## Si (undoped, 298 K)
Lab-measured results
hole mobility: 480 cm²/(V s)

## InSb (F-43m, zinc blende, approximate)
Lab-measured results
hole mobility: 750 cm²/(V s)

## ZnSnP2 (p-type, partly disordered cations, melt cooled at 1200 C/h, Hall)
Lab-measured results
hole mobility: 4.5 cm²/(V s)

## Cu2O (Pn-3m, cubic, approximate)
Lab-measured results
hole mobility: 100 cm²/(V s)

## CuGaSe2 (5e+18 carriers per cm³, p-type)
Lab-measured results
hole mobility: 20 cm²/(V s)

## CuInSe2 (I-42d, chalcopyrite, lattice mobility)
Lab-measured results
hole mobility: 200 cm²/(V s)

## I (orthorhombic, along b, drift, 298 K)
Lab-measured results
hole mobility: 0.72 cm²/(V s)

## GaAs (film, 3.4e+16 carriers per cm³, p-type, unintentionally doped, (111) epitaxial 26.4 um film on Czochralski spinel, Hall)
Lab-measured results
hole mobility: 320 cm²/(V s)